Laboratory data

Researchers measured ZnSnP2 (congruent) and found that its melting point is 968 °C. When Ba2Si3O8 is measured, the melting point is 1450 °C. When Na3AsO4(H2O)12 (hexagonal) is measured, the melting point is 86 °C. Researchers measured Na2MoO4 and found that its melting point is 698 °C. Researchers measured Ti5Si3 (congruent, assessed average) and found that its melting point is 2120 °C. Researchers measured Sr(OH)2(H2O)8 and found that its melting point is 88 °C. Researchers measured GaAs (congruent) and found that its melting point is 1240 °C. Researchers measured La2C3 (body-centred cubic) and found that its melting point is 1430 °C.